Measured properties

| composition | defect level below the conduction band [eV], measured |
|---|---|
| Si (double donor, +/0, substitutional, for S) | 0.3182 |
| Si (donor, for Sr) | 0.62 |